Table 5. Bandgap of some solids
Material	E_g (eV)
CsInTe2	2.16
TeO2	3.8